Laboratory data

| formula | bulk modulus [GPa], experimental |
|---|---|
| Mg0.845Fe0.152SiO3 (orthorhombic pyroxene, adiabatic, 298 K) | 105 |
| BeO (Reuss value from measured single-crystal elastic constants, 298 K) | 224.4 |